Values from experiment

Pt (for Pt) was studied experimentally, and its activation energy of diffusion equals 2.9314 eV.
As measured, Si (neutral vacancy component, intrinsic, for P) is found to have an activation energy of diffusion of 3.66 eV.
As measured, Nb (for Ta, 1376 to 2346 K) is found to have an activation energy of diffusion of 4.31 eV.
As measured, Ag (for Pd, 1008 to 1212 K) is found to have an activation energy of diffusion of 2.46 eV.
As measured, Si (for Ge) is found to have an activation energy of diffusion of 5.48 eV.
InAs (for Cu) was studied experimentally, and its activation energy of diffusion equals 0.54 eV.
As measured, Si (intrinsic, via neutral point defects, for P) is found to have an activation energy of diffusion of 3.66 eV.
Ni (dilute solute, chemical diffusion, for Mn) was studied experimentally, and its activation energy of diffusion equals 2.902 eV.
ZnS (P63mc, wurtzite, single fit over entire range, for Zn, 1198 to 1348 K) was studied experimentally, and its activation energy of diffusion equals 4.2 eV.
As measured, Ni (for C, 423 to 1273 K) is found to have an activation energy of diffusion of 1.5091 eV.
As measured, Lu (hcp, low H concentration (alpha-phase), both D_c and D_a, for H) is found to have an activation energy of diffusion of 0.58 eV.
As measured, Si (positive-defect contribution to intrinsic diffusivity, for Ga) is found to have an activation energy of diffusion of 3.92 eV.
InAs (for Cu, 798 to 1163 K) was studied experimentally, and its activation energy of diffusion equals 0.54 eV.
Zr (P63/mmc, α, dilute, for N, 1023 to 1273 K) was studied experimentally, and its activation energy of diffusion equals 2.65 eV.
Li2SO4 (fcc, for Mg) was studied experimentally, and its activation energy of diffusion equals 0.6 eV.
As measured, Si (enhanced effective diffusion, high P concentration, 50 wt% P2O5 spin-on source, for P, 1273 to 1473 K) is found to have an activation energy of diffusion of 1.8 eV.
As measured, Ti (Im-3m, β, below about 1200 C, for Ta) is found to have an activation energy of diffusion of 1.4527 eV.
Al (fcc, substitutional He, vacancy mechanism, for He) was studied experimentally, and its activation energy of diffusion equals 1.35 eV.
ZrO2 (polycrystal, monoclinic, volume diffusion, nanocrystalline, for O) was studied experimentally, and its activation energy of diffusion equals 2.29 eV.
As measured, Si (interstitial Cu, intrinsic diffusion, for Cu) is found to have an activation energy of diffusion of 0.18 eV.
Fe (α, dilute solution, for N) was studied experimentally, and its activation energy of diffusion equals 0.78923 eV.
Al2O3 (α, attributed to intrinsic diffusion, for O) was studied experimentally, and its activation energy of diffusion equals 6.59 eV.
Si (first-order approximation, for P) was studied experimentally, and its activation energy of diffusion equals 3.66 eV.
As measured, Te (for Hg) is found to have an activation energy of diffusion of 0.81091 eV.